formula	static permittivity (experimental)
Al2O3 (film)	8.1
Nd2Ti2O7 (ceramic, microwave)	36
KNbO3 (unclamped, along b, 298 K)	985
GaPO4 (alpha-quartz type, clamped, in the basal plane, 298 K)	5.8
PbS	202
Ba2NaNb5O15 (effective value for high-frequency thickness-mode transducer, along a)	222
KNbO3 (eps11, clamped, along a)	37
Ba3LaTa3O12 (ceramic, microwave frequency)	39.4
PbTiO3 (tetragonal perovskite, 298 K)	200
LiBr (low temperature)	11.95
SiO2 (α-quartz, constant stress, in the basal plane, 293 K)	4.514
Ba2NaNb5O15 (constant strain (clamped), along a, 296 K)	222
Ca0.58Nd0.28TiO3 (ceramic, microwave frequency)	93
CaCO3 (calcite, at 75 cm wavelength, in the basal plane)	8.5
S (orthorhombic (rhombic), along a)	3.811
BaBi2Ta2O9 (film, orthorhombic layered perovskite, 10% excess Bi, annealed at 700 C, at 100 kHz)	282.6
NH4Cl (Pm-3m, CsCl type)	6.96
AgF	9.1
Mg2Si (Fm-3m)	18.8
Ba(Ni0.5W0.5)O3 (ceramic, at 8.22 GHz)	18.1
BaZrO3 (ceramic, at 9 GHz, about 98% dense, salt flux powder sintered at 1400 C)	37.26
SiO2 (amorphous, film, at 1 kHz, 293 K)	3.9
CdS (clamped, in the basal plane, 298 K)	9.02
Ba2MgSi2O7 (ceramic, at microwave frequency)	7.2